{"formula": "Si ((100) face, n-type Si, polycrystalline silicide, with NiSi)", "source": "measured", "Schottky barrier for electrons [eV]": 0.65}
{"formula": "HgI2 (zero-bias barrier from log(I)-V^1/2 extrapolation, with Pd)", "source": "measured", "Schottky barrier for electrons [eV]": 1.1}
{"formula": "GaAs ((100) face, n-type, CE surface, with Pt, 300 K)", "source": "measured", "Schottky barrier for electrons [eV]": 1}
{"formula": "Si ((100) face, n-type, with Mo)", "source": "measured", "Schottky barrier for electrons [eV]": 0.55}
{"formula": "GaAs (n-type, with Ta, 300 K)", "source": "measured", "Schottky barrier for electrons [eV]": 0.85}
{"formula": "GaN (film, 8e+16 carriers per cm³, effective barrier, average, approximate, conventional HCl/buffered HF clean, interfacial native oxide, with Pt)", "source": "measured", "Schottky barrier for electrons [eV]": 0.99}
{"formula": "Si ((111) face, n-type, with ErSi2, 77 K)", "source": "measured", "Schottky barrier for electrons [eV]": 0.28}
{"formula": "Si (n-type, same on (111) and (100), with Cu)", "source": "measured", "Schottky barrier for electrons [eV]": 0.61}
{"formula": "GaAs (n-type, Pt/Ti bilayer contact, unreacted, approximate, with Ti)", "source": "measured", "Schottky barrier for electrons [eV]": 0.81}
{"formula": "Al2O3 (amorphous, film, with Cu2Te3Ge)", "source": "measured", "Schottky barrier for electrons [eV]": 3.6}
{"formula": "GaAs ((100) face, n-type, thick LaB6 film before annealing, approximate, with LaB6)", "source": "measured", "Schottky barrier for electrons [eV]": 0.7}
{"formula": "ZnO (chemically cleaned, with Au)", "source": "measured", "Schottky barrier for electrons [eV]": 0.66}
{"formula": "SiC (film, 6H, low-doped epitaxial layer, with Ni2Si)", "source": "measured", "Schottky barrier for electrons [eV]": 1.3}
{"formula": "SiC (P63mc, (0001) face, 4H, n-type, Si face, with Ni, 300 K)", "source": "measured", "Schottky barrier for electrons [eV]": 1.6}
{"formula": "GaAs ((110) face, n-type, metal deposited as atoms, Fermi level below CBM, with Al, 298 K)", "source": "measured", "Schottky barrier for electrons [eV]": 0.7}
{"formula": "GaP (n-type, chemically etched surface, with Al, 300 K)", "source": "measured", "Schottky barrier for electrons [eV]": 1.1}